Measured properties

- GdAu2Si2: magnetic order (experimental) antiferromagnetic
- Pb3Fe2UO9 (cubic perovskite): magnetic order (experimental) ferrimagnetic
- La0.7Sr0.3MnO3 (R-3c, rhombohedral): magnetic order (experimental) ferromagnetic
- TbMo6S8 (Chevrel phase, rhombohedral): magnetic order (experimental) antiferromagnetic
- YbRh2Si2 (I4/mmm, ThCr2Si2 type): magnetic order (experimental) antiferromagnetic
- Eu0.7Y0.3MnO3 (incommensurate spiral): magnetic order (experimental) antiferromagnetic
- La2CuO4 (G-type): magnetic order (experimental) antiferromagnetic
- Mn: magnetic order (experimental) antiferromagnetic
- GdCo11.5Fe0.5B6 (R-3m): magnetic order (experimental) ferrimagnetic
- LaSr2Mn2O7 (ferromagnetic planes, antiferromagnetic coupling between the two layers): magnetic order (experimental) antiferromagnetic
- Nd(Co0.89Fe0.11)9Si2 (I41/amd, polycrystal, BaCd11-derived tetragonal): magnetic order (experimental) ferromagnetic
- Gd2Fe3Si5 (P4/mnc, Sc2Fe3Si5 type): magnetic order (experimental) antiferromagnetic